Reported measurements

Q: What bond length has been measured for Ca1.007Mg0.451Fe0.502Mn0.040(CO3)2 (R-3, ankerite, for C-O)?
A: 1.2836 Å.

Q: What bond length has been measured for MoOF4 (P21/c, monoclinic, mean of non-bridging Mo-F bonds, for Mo-F)?
A: 1.84 Å.

Task: give the experimental result for GaN (cubic, for Ga-N, 300 K).
Answer: bond length 1.95 Å

Task: give the experimental result for MgSiO3 (orthopyroxene, mean over M2 octahedral site, for Mg-O).
Answer: bond length 2.158 Å

Task: give the experimental result for BeO (for Be-O).
Answer: bond length 1.6 Å

Q: What bond length has been measured for ZnS (zincblende or wurtzite, for Zn-S)?
A: 2.35 Å.

Task: give the experimental result for HgS (cinnabar, shortest of three Hg-X distances, for Hg-S, along a).
Answer: bond length 2.36 Å

Task: give the experimental result for KNiF3 (for Ni-F).
Answer: bond length 2.01 Å

Q: What bond length has been measured for Ba2YCu3O6.5 (Ba-O(1), for Ba-O)?
A: 2.769 Å.

Q: What bond length has been measured for Gd2SiO5 (P21/c, monoclinic, P21/c, average over 9-coordinate Gd2 site, for Gd-O)?
A: 2.49 Å.

Task: give the experimental result for Ag2MoO4 (spinel, for Ag-O).
Answer: bond length 2.43 Å

Q: What bond length has been measured for Ca3Cr2Si3O12 (Ia-3d, uvarovite (garnet), octahedral site, for Cr-O)?
A: 1.985 Å.

Task: give the experimental result for Fe2SiO4 (Fd-3m, spinel, for Si-O, 965 K).
Answer: bond length 1.668 Å

Q: What bond length has been measured for EuLuCuTe3 (Cmcm, average over coordination polyhedron, for Eu-Te)?
A: 3.332 Å.

Q: What bond length has been measured for Cu3PS2.36Se1.64 (Cu1 to mixed chalcogen site 3, for Cu-(S,Se))?
A: 2.419 Å.

Task: give the experimental result for C (α, hexagonal (graphite), for C-C).
Answer: bond length 1.42 Å